Values from experiment

formula	melting point (measured) [K]
InAs (F-43m, sphalerite)	1215
Ti0.65V0.35 (congruent minimum, composition approximate)	1877
Pd (Fm-3m, fcc)	1825
WC	3089
PbSe (congruent)	1354
B2Se3	752
Ar (solid)	83.96
Al (metal fibre)	933
Ni2Si	1580
Bi2S3	1020
SbI3 (rhombohedral)	440.15
Ca(PO3)2 (congruent)	1250